Measured properties

Task: give the experimental result for KBH4 (approximate).
Answer: melting point 585 °C

Q: What melting point has been measured for FeO?
A: 1400 °C.

Task: give the experimental result for LiH (Fm-3m, NaCl structure).
Answer: melting point 688 °C

Q: What melting point has been measured for Zn?
A: 419 °C.

Task: give the experimental result for YB4.
Answer: melting point 2800 °C

Q: What melting point has been measured for Cu (Fm-3m, polycrystal, fcc, electrodeposited, 99.8% pure)?
A: 1080 °C.

Task: give the experimental result for CaBeF4 (incongruent (peritectic)).
Answer: melting point 890 °C

Task: give the experimental result for Ba2Si3O8.
Answer: melting point 1450 °C